Measured properties

Dy2Pb4Te7 (incongruent (peritectic)) was studied experimentally, and its melting point equals 820 °C.
As measured, GaP (cubic) is found to have a melting point of 1465 °C.
NbB2 (approximate) was studied experimentally, and its melting point equals 2900 °C.
TiC (average value) was studied experimentally, and its melting point equals 3140 °C.
Y2O3 (approximate) was studied experimentally, and its melting point equals 2400 °C.
CeGa2 (congruent) was studied experimentally, and its melting point equals 1440 °C.
As measured, CaSO4 (anhydrite) is found to have a melting point of 1450 °C.
As measured, Cd(ClO4)2(H2O)6 (congruent melting of the hydrate) is found to have a melting point of 129 °C.
La2Zr2O7 (Fd-3m, pyrochlore, approximate) was studied experimentally, and its melting point equals 2300 °C.
As measured, KAlSi2O6 (α) is found to have a melting point of 1686 °C.
CF4 was studied experimentally, and its melting point equals -183.6 °C.
As measured, SiH4 is found to have a melting point of -186 °C.
As measured, PSBr3 is found to have a melting point of 39 °C.
MnO3F was studied experimentally, and its melting point equals -78 °C.
SmCl3(H2O)6 was studied experimentally, and its melting point equals 147 °C.
AlBr3 (P21/c, monoclinic) was studied experimentally, and its melting point equals 97.5 °C.